Values from experiment

[experimental] KIO4 (I41/a, powder, scheelite, in the basal plane, 353 K): linear thermal expansion coefficient = 65.27 10⁻⁶/K